Experimental results

Task: give the experimental result for YbPd2Sn.
Answer: Néel temperature 0.26 K

Q: What Néel temperature has been measured for ErMn2Si2 (Mn sublattice; ferromagnetic at low temperature)?
A: 508 K.